Measured properties

| composition | defect level above the valence band [eV], lab-measured |
|---|---|
| GaAs (F-43m, zincblende, acceptor (0/-), muonium, for Mu) | 0.6 |
| Si (acceptor, for B) | 0.0439 |
| Cd0.9Mn0.1Te (shallow acceptor, for Cu) | 0.17 |
| Si (donor, p-type silicon, for Au) | 0.33 |